Q: What unit cell has been measured for Si3N4 (β (hP14))?
A: a = 7.608 Å, c = 2.911 Å.

Q: What unit cell has been measured for Fe2N (orthorhombic)?
A: a = 4.83 Å, b = 5.523 Å, c = 4.425 Å.

Task: give the experimental result for H2O (ice, 90 K).
Answer: unit cell a = 4.47 Å, c = 7.29 Å

Task: give the experimental result for ZnAl2S4 (P63mc, B4 wurtzite, high-temperature form, above about 1000 C).
Answer: unit cell a = 3.76 Å, c = 6.13 Å

Task: give the experimental result for Cd0.5Gd2.3S4 (I-43d, Th3P4 type).
Answer: unit cell a = 8.368 Å

Task: give the experimental result for Dy2(SO4)3(H2O)8 (monoclinic).
Answer: unit cell a = 13.491 Å, b = 6.72 Å, c = 18.231 Å

Task: give the experimental result for Na2BeSi2O6 (chkalovite).
Answer: unit cell a = 21.1 Å, b = 21.1 Å, c = 6.87 Å

Task: give the experimental result for Th (Im-3m, β, bcc, high-temperature phase, stable above 1673 K).
Answer: unit cell a = 4.11 Å

Task: give the experimental result for BaNpO4 (orthorhombic).
Answer: unit cell a = 5.73 Å, b = 8.08 Å, c = 8.167 Å

Task: give the experimental result for Na (bcc).
Answer: unit cell a = 4.23 Å

Task: give the experimental result for La0.9Ce0.1Si3N5 (powder, orthorhombic).
Answer: unit cell a = 4.808 Å, b = 7.837 Å, c = 11.257 Å

Task: give the experimental result for CaYb0.5Nb0.5O3 (monoclinic perovskite).
Answer: unit cell a = 4.01 Å, b = 4 Å, c = 4.01 Å